Laboratory data

formula	bond length (measured) [Å]
MnCr2O4 (Fd-3m, spinel, for Cr-O)	2
Rb2Pd(CN)4(H2O) (Pnna, mean, for Pd-C)	2.01
Pb (Fm-3m, fcc, listed as at melting point, for Pb-Pb)	3.5
ZnGeP2 (chalcopyrite, for Zn-P)	2.378
CrCl2 (shortest Cr-X in Jahn-Teller elongated octahedron, for Cr-Cl)	2.39
GaP (F-43m, zincblende, for Ga-P)	2.36
ClF3 (solid, longer of two bond lengths in T-shaped molecule, for Cl-F)	1.716
Fe0.76Yb2.16S4 (Fd-3m, spinel, main octahedral Yb site, quenched sample, for Yb-S)	2.64